Task: give the experimental result for PbTe (Fm-3m, NaCl type, 298 K).
Answer: bulk modulus 41.1 GPa

Task: give the experimental result for LaTe.
Answer: bulk modulus 60.6 GPa

Task: give the experimental result for CaF2 (from single-crystal elastic constants, 273.1 K).
Answer: bulk modulus 85.2 GPa

Q: What bulk modulus has been measured for BC2N (polycrystal, cubic, nanocrystalline, adiabatic)?
A: 259 GPa.

Q: What bulk modulus has been measured for Na (adiabatic, 299 K)?
A: 6.767 GPa.

Task: give the experimental result for BeO (P63mc, wurtzite, adiabatic, Hill average of single-crystal elastic constants, 298 K).
Answer: bulk modulus 249.5 GPa

Q: What bulk modulus has been measured for RbI (300 K)?
A: 11.1 GPa.

Task: give the experimental result for Fe3S (I-4, tetragonal, Cr3P type, isothermal, fitted with K' = 2.6, 300 K).
Answer: bulk modulus 170 GPa

Q: What bulk modulus has been measured for MgF2 (P42/mnm, polycrystal, rutile, adiabatic, 298 K)?
A: 100.93 GPa.

Task: give the experimental result for KH (6-coordinated).
Answer: bulk modulus 15.6 GPa

Q: What bulk modulus has been measured for KCl?
A: 17.4 GPa.

Task: give the experimental result for NaF (Fm-3m, NaCl structure).
Answer: bulk modulus 46.48 GPa